Measured properties

Ni0.78Cr0.22 (nominal 80Ni-20Cr by weight) | measured | linear thermal expansion coefficient 14 10⁻⁶/K
VC (Fm-3m, NaCl type) | measured | linear thermal expansion coefficient 7.3 10⁻⁶/K
RbCl (300 K) | measured | linear thermal expansion coefficient 36.1 10⁻⁶/K
U (α, orthorhombic, along [010], 298 to 398 K) | measured | linear thermal expansion coefficient -1.5 10⁻⁶/K